- BeO (298 K): formation enthalpy (measured) -609.18 kJ/mol
- CuO (298 K): formation enthalpy (measured) -156.1 kJ/mol
- Pu2O3 (298.15 K): formation enthalpy (measured) -1656 kJ/mol
- Fe2N (298 K): formation enthalpy (measured) -4.1 kJ/mol
- H2SeO4 (298 K): formation enthalpy (measured) -538 kJ/mol
- TiO (298 K): formation enthalpy (measured) -519.7 kJ/mol
- CuCl: formation enthalpy (measured) -137.2 kJ/mol
- GeO2 (298 K): formation enthalpy (measured) -536.8 kJ/mol
- MgBr2(NH3)2: formation enthalpy (measured) -790 kJ/mol
- FeSi2 (beta-lebanite): formation enthalpy (measured) -81.17 kJ/mol
- MnF2: formation enthalpy (measured) -849 kJ/mol
- KReO4 (tetragonal): formation enthalpy (measured) -1098 kJ/mol
- IrO2 (298 K): formation enthalpy (measured) -254.98 kJ/mol
- ZrSiO4 (tetragonal): formation enthalpy (measured) -1990 kJ/mol
- Mn3Si (cubic, 298 K): formation enthalpy (measured) -110.5 kJ/mol
- BeO (P63mc, wurtzite, 298 K): formation enthalpy (measured) -598.7 kJ/mol